Reported measurements

Q: What defect level above the valence band has been measured for Ge (acceptor, substitutional, -/2-, for Cu)?
A: 0.32 eV.

Task: give the experimental result for C (diamond, acceptor, activation energy, for B).
Answer: defect level above the valence band 0.37 eV

Q: What defect level above the valence band has been measured for CdTe (acceptor, approximate, for Cd vacancy-donor impurity complex)?
A: 0.15 eV.

Q: What defect level above the valence band has been measured for Si (donor, (0/+), for Si vacancy)?
A: 0.05 eV.